composition	linear thermal expansion coefficient (experimental) [10⁻⁶/K]
CaF2 (323 K)	19
Pt0.899Ir0.101 (83 to 273 K)	7.7